| Crystal | Gap (eV) |
|---|---|
| calcium disilicide | 0 |
| CaPtAs | 0 |